[experimental] Ti2Be17 (R-3m, α, Nb2Be17 type): unit cell = a = 7.392 Å
[experimental] PbS (Fm-3m, rock-salt, 298 K): unit cell = a = 5.91 Å